When Y3Al5O12 (Ia-3d, ceramic, garnet) is measured, the static permittivity is 11.

Researchers measured BaCl2(H2O)2 and found that its static permittivity is 9.

When Sr2Bi4Ti5O18 (ceramic, sol-gel, sintered at 1050 C, 94% dense, 298 K) is measured, the static permittivity is 319.

When LiF (Fm-3m, NaCl type) is measured, the static permittivity is 9.

When TlCl (static field, 298 K) is measured, the static permittivity is 32.

Researchers measured Bi0.5Na0.5TiO3 (ceramic, at 1 kHz) and found that its static permittivity is 303.

Researchers measured PbNb2O6 (at ultrasonic frequency, along poling direction, 298 K) and found that its static permittivity is 225.

Researchers measured Pb(In0.315Nb0.315Ti0.37)O3 (perovskite, 33 component, constant stress, morphotropic phase boundary composition) and found that its static permittivity is 2000.